Researchers measured U (1000 K) and found that its thermal conductivity is 44 W/(m K).

Researchers measured Cu (approximate value, 293 K) and found that its thermal conductivity is 370 W/(m K).

When Cd (373 K) is measured, the thermal conductivity is 86 W/(m K).

Researchers measured SiO2 (amorphous, silica glass, 280 to 373 K) and found that its thermal conductivity is 1.3 W/(m K).

When Sn (white tin, 293 K) is measured, the thermal conductivity is 67 W/(m K).

When Cu13.5Sb4S13 (I-43m, tetrahedrite, lattice part, 723 K) is measured, the thermal conductivity is 0.25 W/(m K).

When TiC (ceramic, unirradiated, spark plasma sintered, 3% porosity, 298 K) is measured, the thermal conductivity is 17 W/(m K).

When NaCl (83 K) is measured, the thermal conductivity is 27 W/(m K).

Researchers measured Gd2(Sn0.25Ti0.25Hf0.25Zr0.25)2O7 and found that its thermal conductivity is 1.6 W/(m K).

When BN (ceramic, hexagonal, hot-pressed, 97% BN, parallel to molding pressure, 589 K) is measured, the thermal conductivity is 18 W/(m K).

Researchers measured FeO (wustite, 296 K) and found that its thermal conductivity is 10 W/(m K).

Researchers measured Pt (99.999%, annealed, 100 K) and found that its thermal conductivity is 76 W/(m K).

Researchers measured Mo (1073 K) and found that its thermal conductivity is 117 W/(m K).

Researchers measured Al2O3 (ceramic, sintered, 5-30 um, 80 K) and found that its thermal conductivity is 150 W/(m K).

When SiO2 (amorphous) is measured, the thermal conductivity is 1.5 W/(m K).

When MoS2 (monolayer, 450 K) is measured, the thermal conductivity is 7.5 W/(m K).

Researchers measured Si3N4 (ceramic, hot isostatically pressed) and found that its thermal conductivity is 15 W/(m K).

When GaAs (8e+18 carriers per cm³, n-type, 300 K) is measured, the thermal conductivity is 39 W/(m K).

When Al2O3 (ceramic, commercial cutting tool ceramic) is measured, the thermal conductivity is 32 W/(m K).

When Ge0.9Sb0.1Te0.9Se0.05S0.05 (polycrystal, lattice part, spark plasma sintered, 10% Sb doped, 728 K) is measured, the thermal conductivity is 0.7 W/(m K).

Researchers measured W (1773 K) and found that its thermal conductivity is 105 W/(m K).

When Sn (solid at the melting point, 505 K) is measured, the thermal conductivity is 60 W/(m K).

Researchers measured Al (366 K) and found that its thermal conductivity is 215 W/(m K).

Researchers measured ZnSnAs2 (F-43m, high-temperature, sphalerite, 300 K) and found that its thermal conductivity is 7.6 W/(m K).